Q: What refractive index has been measured for Ca(UO2)4(PO4)2(OH)4(H2O)6 (at 589 nm, least principal value)?
A: 1.7.

Q: What refractive index has been measured for KH2PO4 (in the basal plane)?
A: 1.5.

Q: What refractive index has been measured for Mg3(AsO4)2(H2O)8 (at 589 nm, hoernesite, least principal value)?
A: 1.6.

Q: What refractive index has been measured for NaAlSi2O6 (at 589 nm, jadeite, single mean value for birefringent mineral)?
A: 1.6.

Task: give the experimental result for Y2Pt3(CN)12(H2O)21 (at 589 nm, greatest principal value).
Answer: refractive index 2.1

Task: give the experimental result for Al2O3 (R-3c, at 2330 nm, sapphire).
Answer: refractive index 1.7

Task: give the experimental result for K2ZrF6 (at 589 nm, monoclinic).
Answer: refractive index 1.5

Q: What refractive index has been measured for (Pt(NH3)4)(Pt(NO2)4) (greatest principal value)?
A: 1.8.

Task: give the experimental result for Sr3SiO5 (at 589 nm, greatest principal value).
Answer: refractive index 1.8

Task: give the experimental result for Na2Mg3Fe2Si8O22(OH)2 (C2/m, at 589 nm, magnesioriebeckite, middle principal value).
Answer: refractive index 1.7

Task: give the experimental result for Si3N4 (amorphous, film, sputtered film, visible range).
Answer: refractive index 1.9

Task: give the experimental result for SiO2 (amorphous, at 1014 nm, fused silica).
Answer: refractive index 1.4